Experimental results

In the laboratory, AgInS2 (orthorhombic, wurtzite-like, Li doped (6%), 298 K) shows a unit cell of a = 6.95 Å, b = 8.26 Å, c = 6.68 Å. According to lab measurements, Ag8SiTe6 (γ, cubic, 298 K) has a unit cell of a = 11.52 Å.